| Compound | $E_g$ (eV) |
|---|---|
| lutetium lithium fluoride (LiLuF4) | 11.0 |
| Ba2SnSe3F2 | 2.49 |